Experimental results

Mg1.826Fe0.162SiO4 (olivine, 298 K) | experimental | elastic constant C23 69 GPa
Fe2SiO4 (fayalite, 500 K) | experimental | elastic constant C23 94 GPa
(NH4)2BeF4 (190 K) | experimental | elastic constant C23 11 GPa
FeSO4(H2O)7 (monoclinic, monoclinic, unique axis along z) | experimental | elastic constant C23 17 GPa
Mg2SiO4 (forsterite, 1200 K) | experimental | elastic constant C23 67 GPa
S (α) | experimental | elastic constant C23 8 GPa
NaMgF3 (perovskite, 298 K) | experimental | elastic constant C23 43 GPa